Laboratory data

## Mg1.82Fe0.18SiO4 (olivine, 298 K)
Lab-measured results
elastic constant C23: 78.5 GPa